Values from experiment

composition & method & density [g/cm³] \\
\hline
Ag2S (acanthite, specific gravity of mineral) & experiment & 7.22 \\
Pr3Ge2S8I (monoclinic, calculated from X-ray cell) & experiment & 4.644 \\
Ni (99.95% Ni + Co, electrolytic and carbonyl) & experiment & 8.902 \\
Fe3O4 (Fd-3m, magnetite, given as specific gravity) & experiment & 5.175 \\